Values from experiment

- Cu (fcc, for Cu): interstitial migration energy (measured) 0.117 eV